| compound | density [g/cm³], experimental |
|---|---|
| NaI(H2O)2 (triclinic) | 2.448 |
| Fe2Al9Si4O23(OH) (staurolite) | 3.75 |
| CsZnTmSe3 (orthorhombic, calculated from X-ray cell, 153 K) | 5.711 |
| Ti4O7 (P-1, room-temperature triclinic, X-ray density, 298 K) | 4.32 |